Nb0.52Mo0.48 (bcc) | experimental | superconducting temperature 0.108 K
U0.85Ce0.15Be13 | experimental | superconducting temperature 0.12 K